As measured, ThO2 (listed density 9110 kg/m3, 400 K) is found to have a thermal conductivity of 10.2 W/(m K).
C (diamond, type I, 77 K) was studied experimentally, and its thermal conductivity equals 3550 W/(m K).
K2Ti6O13 (ceramic, 2.2% porosity, 500 K) was studied experimentally, and its thermal conductivity equals 2.56 W/(m K).
Bi2Te2.7Se0.3 (polycrystal, n-type, as-pressed fine-grained, perpendicular to press direction) was studied experimentally, and its thermal conductivity equals 1.06 W/(m K).
As measured, Ni0.7Al0.2Fe0.1 (298 K) is found to have a thermal conductivity of 14.2 W/(m K).
As measured, Ru is found to have a thermal conductivity of 120 W/(m K).
As measured, Si (298 K) is found to have a thermal conductivity of 144 W/(m K).
Al2O3 (fiber FP) was studied experimentally, and its thermal conductivity equals 37.7 W/(m K).
TiO2 (ceramic, sintered, 0% porosity, 400 K) was studied experimentally, and its thermal conductivity equals 8 W/(m K).
Ba4In8Sb16 (total, ingot sample, p-type, 298 K) was studied experimentally, and its thermal conductivity equals 1.7 W/(m K).
As measured, Si (amorphous, film, cross-plane, sputtered film, 298 K) is found to have a thermal conductivity of 1.44 W/(m K).
Ni (573 K) was studied experimentally, and its thermal conductivity equals 63.9 W/(m K).
Al6Si2O13 (Pbam, mullite, 293 K) was studied experimentally, and its thermal conductivity equals 6.07 W/(m K).
As measured, ThB4 (ceramic, 293 K) is found to have a thermal conductivity of 25 W/(m K).
As measured, Zr0.25Hf0.25Ti0.5NiSn0.994Sb0.006 (n-type, 700 K) is found to have a thermal conductivity of 3 W/(m K).
As measured, C (graphite, pyrolytic, along c, 2000 K) is found to have a thermal conductivity of 0.81 W/(m K).
BeO (ceramic, 99.5% BeO dense ceramic, 298 K) was studied experimentally, and its thermal conductivity equals 230 W/(m K).
W (800 K) was studied experimentally, and its thermal conductivity equals 125 W/(m K).
Si3N4 (ceramic, commercial substrate ceramic) was studied experimentally, and its thermal conductivity equals 60 W/(m K).
As measured, TiC0.93 (295 K) is found to have a thermal conductivity of 20 W/(m K).
As measured, MgAl2O4 (Fd-3m, spinel, 308 K) is found to have a thermal conductivity of 13.8 W/(m K).
Ti (99.8-99.9% pure) was studied experimentally, and its thermal conductivity equals 18 W/(m K).
Pd (fcc, 293 K) was studied experimentally, and its thermal conductivity equals 70.6 W/(m K).
MgAl2O4 (Fd-3m, spinel, 1273 K) was studied experimentally, and its thermal conductivity equals 5.9 W/(m K).
B4C (300 K) was studied experimentally, and its thermal conductivity equals 28.3 W/(m K).
As measured, H2O (ice, 143 K) is found to have a thermal conductivity of 4.02 W/(m K).
Fe (298 K) was studied experimentally, and its thermal conductivity equals 74.5 W/(m K).
As measured, Al2O3 (R-3c, ceramic, α (corundum), ~99% alumina, 573 K) is found to have a thermal conductivity of 16.3 W/(m K).
As measured, Fe (α, 298 K) is found to have a thermal conductivity of 72 W/(m K).
CeO2 (sample density 6.20 g/cm3, 320 K) was studied experimentally, and its thermal conductivity equals 11.7 W/(m K).
Si (lattice part, undoped, approximate, 298 K) was studied experimentally, and its thermal conductivity equals 140 W/(m K).
C (diamond, 13C isotope) was studied experimentally, and its thermal conductivity equals 2300 W/(m K).